CaLa2S4
Forbidden gap: 2.7 eV

LaPt5
Forbidden gap: 0 eV